composition, source, unit cell
"Ce0.8Sm0.2O1.9 (Fm-3m, fluorite)", measured, a = 5.441 Å
PrPS4 (tetragonal), measured, "a = 10.914 Å, c = 19.361 Å"
"MgAl2O4 (Fd-3m, spinel)", measured, a = 8.086 Å
"Na2RhF6 (powder, hexagonal)", measured, "a = 9.32 Å, c = 5.32 Å"
FeS2 (marcasite), measured, "a = 4.436 Å, b = 5.414 Å, c = 3.381 Å"
"Ca10(PO4)6(OH)1.2Cl0.8 (powder, apatite)", measured, "a = 9.538 Å, c = 6.85 Å"
"Ni12P5 (I4/m, LT, Ni12P5 type)", measured, a = 8.646 Å
Sc6WO12 (R-3), measured, "a = 9.21 Å, c = 8.73 Å"
"NiSb2O6 (P42/mnm, trirutile)", measured, "a = 4.641 Å, c = 9.219 Å"
"Th2N3 (P-3m1, D5_2 type)", measured, "a = 3.88 Å, c = 6.19 Å"
Cs2PuF6 (orthorhombic), measured, "a = 12.145 Å, b = 7.156 Å, c = 4.056 Å"
DyCrO3 (orthorhombic), measured, c = 7.552 Å